Experimental results

- BeO (ceramic, at 1 MHz, 94% dense): static permittivity (lab-measured) 6.6
- Zn1.6Ti0.45Zr0.15Fe0.8O4 (α): static permittivity (lab-measured) 36
- Ba2NaNb5O15 (unclamped, at 10 kHz, along a, 296 K): static permittivity (lab-measured) 235
- Al2O3 (ceramic, plasma-sprayed coating, at 10 kHz): static permittivity (lab-measured) 9.2
- KI (Fm-3m, NaCl structure): static permittivity (lab-measured) 4.94
- Al2O3 (R-3c, ceramic, α, at 1 kHz, 99.9% pure, grain size 15-45 um, 298 K): static permittivity (lab-measured) 10.1
- Sr(NO3)2 (Pa-3, cubic, at 167 kHz): static permittivity (lab-measured) 5.33
- BaNd2Ti4O12 (ceramic, microwave, about 2 GHz): static permittivity (lab-measured) 77